Values from experiment

compound, source, core-level binding energy [eV]
"Cs2O (Cs 5p, for Cs)", experimental, 12